{"formula": "V6O13 (298 K)", "source": "experimental", "formation enthalpy [kJ/mol]": -4420}
{"formula": "HgO (yellow, hexagonal)", "source": "experimental", "formation enthalpy [kJ/mol]": -90.5}
{"formula": "Na2SO4(H2O)7 (298 K)", "source": "experimental", "formation enthalpy [kJ/mol]": -3456.8}
{"formula": "Mn5N2 (298 K)", "source": "experimental", "formation enthalpy [kJ/mol]": -231}
{"formula": "NaI(H2O)2 (298 K)", "source": "experimental", "formation enthalpy [kJ/mol]": -883.2}
{"formula": "AgCd3 (298 K)", "source": "experimental", "formation enthalpy [kJ/mol]": -20.6}
{"formula": "Ag2Te (monoclinic, 298 K)", "source": "experimental", "formation enthalpy [kJ/mol]": -36}
{"formula": "Cr2O3 (R-3c, trigonal, 298 K)", "source": "experimental", "formation enthalpy [kJ/mol]": -1140}
{"formula": "Ce2O3 (298.15 K)", "source": "experimental", "formation enthalpy [kJ/mol]": -1799}
{"formula": "LaH2 (from hydrogen-saturated metal and H2 gas)", "source": "experimental", "formation enthalpy [kJ/mol]": -208}
{"formula": "RuO4", "source": "experimental", "formation enthalpy [kJ/mol]": -239}
{"formula": "Pb5O4(SO4) (298 K)", "source": "experimental", "formation enthalpy [kJ/mol]": -1828.9}
{"formula": "KH3(SeO3)2 (polycrystal, 298.15 K)", "source": "experimental", "formation enthalpy [kJ/mol]": -1329.1}
{"formula": "AgCl (chlorargyrite, 298.15 K)", "source": "experimental", "formation enthalpy [kJ/mol]": -127.1}
{"formula": "Mg3Fe(OH)8(CO3)0.5(H2O)2.5 (298 K)", "source": "experimental", "formation enthalpy [kJ/mol]": -4415.1}
{"formula": "BaCl2(H2O) (298 K)", "source": "experimental", "formation enthalpy [kJ/mol]": -1161}